composition & method & unit cell \\
\hline
V3Co (Pm-3n, A15) & experiment & a = 4.681 Å \\
Gd (Im-3m, β, bcc, phase stable above 1262 C) & experiment & a = 4.06 Å \\
AlO(OH) (γ, boehmite) & experiment & a = 2.876 Å, b = 12.24 Å, c = 3.709 Å \\
Pt5Ca (P6/mmm, Cu5Ca type) & experiment & a = 5.322 Å, c = 4.368 Å \\
Pb6Bi2S9 (heyrovskyite) & experiment & b = 31.56 Å \\
Al5CuHf2 (Pm-3m, cubic) & experiment & a = 4.013 Å \\
LiCa(NH2)3(BH3)2 (monoclinic) & experiment & a = 7.302 Å, b = 12.551 Å, c = 5.059 Å \\
KAu(CN)4(H2O) & experiment & a = 6.65 Å, b = 7.12 Å, c = 17.35 Å \\
Re (hcp, 298 K) & experiment & a = 2.76 Å, c = 4.45 Å \\
CsNiF3 (P63/mmc, 2L perovskite, BaNiO3 type) & experiment & a = 6.236 Å, c = 5.225 Å \\
Cs2CuCl0.8Br3.2 (orthorhombic) & experiment & a = 10.158 Å, b = 7.92 Å, c = 12.963 Å \\
La0.9Ru3B2 (P6/mmm, hexagonal CeCo3B2 type) & experiment & a = 5.605 Å, c = 3.006 Å \\
K0.75NbMoP3O12 & experiment & a = 8.852 Å, b = 9.145 Å, c = 12.517 Å \\
LaPO4 (monazite) & experiment & a = 6.836 Å, b = 7.07 Å, c = 6.503 Å \\
Ag0.82Tb3GeSe7 (hexagonal) & experiment & a = 10.364 Å, c = 6.04 Å \\
RbMnCl3(H2O)2 (β, triclinic cell) & experiment & a = 6.65 Å, b = 7.01 Å, c = 9.03 Å \\
Nb0.99Cr0.01 (arc-melted) & experiment & a = 3.28 Å \\
Ge11Sb2Te14 (cubic) & experiment & a = 5.979 Å \\
TiGa3 (I4/mmm, TiAl3 type (DO22)) & experiment & a = 3.79 Å \\
CoPSe (pararammelsbergite type, 298 K) & experiment & a = 5.548 Å \\
Al4(OH)10SO4(H2O)15 (hydrobasaluminite) & experiment & a = 14.911 Å, b = 9.993 Å, c = 13.64 Å \\
CrO(OH) (bracewellite) & experiment & a = 4.492 Å, b = 9.86 Å, c = 2.974 Å \\
CoSn2 (I4/mcm, C16 (CuAl2 type)) & experiment & a = 6.361 Å, c = 5.452 Å \\
Mg2Si2O6 (orthoenstatite) & experiment & a = 18.225 Å, b = 8.814 Å, c = 5.174 Å \\